Experimental results

Q: What activation energy of diffusion has been measured for Fe (α, for N)?
A: 0.78924 eV.

Task: give the experimental result for YBa2Cu3O7 (oxygen-deficient, for O).
Answer: activation energy of diffusion 1 eV

Task: give the experimental result for Fe3O4 (for Fe, 1072 to 1260 K).
Answer: activation energy of diffusion 2.3267 eV

Q: What activation energy of diffusion has been measured for Si (intrinsic, for Si)?
A: 5.13 eV.

Task: give the experimental result for Cu (Fm-3m, fcc, for Cu).
Answer: activation energy of diffusion 2.1379 eV

Task: give the experimental result for SiO2 (amorphous, molecular oxygen diffusing through fused silica, for O, 1223 to 1351 K).
Answer: activation energy of diffusion 1.17 eV

Q: What activation energy of diffusion has been measured for Cu2O (global fit over all oxygen pressures, at constant oxygen pressure, for O)?
A: 1.46 eV.

Q: What activation energy of diffusion has been measured for Ni (bulk diffusion, for C)?
A: 1.5 eV.